Ni50Nb50 (amorphous, for Nb-Nb) | lab-measured | bond length 3.02 Å
GaN (F-43m, zincblende, for Ga-N) | lab-measured | bond length 1.957 Å
Be(BH4)2 (tetragonal, to terminal BH4 group, for Be-B, 293 K) | lab-measured | bond length 1.92 Å
TmOBr (to four Br in same layer, for Tm-Br) | lab-measured | bond length 3.16 Å
SeNiO3 (Pnma, powder, orthorhombic perovskite, average of short bonds, for Se-O, 298 K) | lab-measured | bond length 1.724 Å
Li2Se (for Li-Se) | lab-measured | bond length 2.59 Å
LiNi0.85Co0.15O2 (R-3m, 3a site, average over mixed cations, for Ni-O) | lab-measured | bond length 1.9743 Å
BaTiO3 (tetragonal, long Ti-OI bond, apical oxygen, for Ti-O, 291 K) | lab-measured | bond length 2.17 Å
AgCNO (Cmcm, orthorhombic, for Ag-C) | lab-measured | bond length 2.23 Å
YBa2Cu3O7 (Y-O(4), for Y-O) | lab-measured | bond length 2.38 Å
Mg2SiO4 (Pnma, forsterite, Mg(1)-O(1) bond, for Mg-O, 298 K) | lab-measured | bond length 2.081 Å
Ni4B3 (monoclinic mC28, shortest, B(1)-B(2), for B-B) | lab-measured | bond length 1.85 Å